InS (β, orthorhombic, indirect) by measurement -> band gap 2.07 eV
Ag3AsS3 (proustite, indirect, E parallel c, optical absorption edge, along c, 300 K) by measurement -> band gap 2.01 eV
MgO (periclase) by measurement -> band gap 7.8 eV
Bi2Te3 (optical absorption, 85 K) by measurement -> band gap 0.17 eV